ErTl (Pm-3m, CsCl type) | lab-measured | unit cell a = 3.704 Å
MnSe (α, cF8) | lab-measured | unit cell a = 5.45 Å
Na0.6VSe2 (type I) | lab-measured | unit cell a = 3.482 Å, c = 22.21 Å
Bi1.51Zn0.96Nb1.49O6.96 (Fd-3m, pyrochlore) | lab-measured | unit cell a = 10.546 Å
Au0.425In0.575Li (ordered Zintl phase) | lab-measured | unit cell a = 6.517 Å
Cs(VO)(H2O)Ga(PO4)2 | lab-measured | unit cell a = 8.042 Å, b = 8.066 Å, c = 14.128 Å
MnFe2(OH)2(PO4)2(H2O)8 (stewartite) | lab-measured | unit cell b = 10.77 Å, c = 7.25 Å
LiZnN (filled zincblende) | lab-measured | unit cell a = 4.877 Å
AlN (P63mc, wurtzite) | lab-measured | unit cell a = 3.1 Å, c = 4.97 Å
AgAlSe2 (I-42d, chalcopyrite) | lab-measured | unit cell a = 5.96 Å, c = 10.74 Å
Nb3Si (bct, metastable crystals in amorphous Nb80Si20 annealed at 873 K) | lab-measured | unit cell a = 10.17 Å, c = 5.16 Å
S (face-centred orthorhombic) | lab-measured | unit cell a = 10.48 Å